Experimental results

Cd (same parallel and perpendicular to c, for Hg, 432 to 573 K) | measured | activation energy of diffusion 78.6 kJ/mol
Ag0.956In0.044 (for Ag, 773 to 1173 K) | measured | activation energy of diffusion 178.7 kJ/mol